compound & method & unit cell \\
\hline
Te2MoO7 (α) & experiment & a = 4.29 Å, b = 8.62 Å, c = 15.95 Å \\
Ag2PbGeS4 (orthorhombic) & experiment & a = 10.23 Å \\
LuFeCuO4 (R-3m, (1,1)-type) & experiment & a = 3.47 Å \\
Mg6MnO8 (Fm-3m, cubic) & experiment & a = 8.38 Å \\
SrCO3 (strontianite, aragonite type, Pnma setting) & experiment & a = 6.02 Å, b = 5.09 Å, c = 8.38 Å \\
Ba(Gd0.67W0.33)O3 ((NH4)3FeF6 type) & experiment & a = 8.41 Å \\
K2Mo2O7(H2O) (triclinic) & experiment & a = 7.63 Å, b = 8.91 Å, c = 7.65 Å \\
Sr (fcc) & experiment & a = 6.05 Å \\
Cd(CN)2 (P-43m) & experiment & a = 6.3 Å \\
FeTb(BO2)6 (monoclinic) & experiment & a = 7.85 Å, b = 9.83 Å, c = 5.24 Å \\
NH4HgCl2(SCN) & experiment & a = 9.3 Å \\
Cu0.545Pd0.455 (Pm-3m, CsCl (B2) type, ordered) & experiment & a = 2.97 Å \\
CdI2 (α, C6) & experiment & a = 4.24 Å, c = 6.83 Å \\
Se (P3121, α (trigonal, metallic), average of several determinations, 298 K) & experiment & a = 4.37 Å, c = 4.96 Å \\
Ca3Gd(PO4)3 (I-43d, powder, eulytite) & experiment & a = 9.86 Å \\
YAsO4 (I41/amd, zircon type) & experiment & c = 6.28 Å \\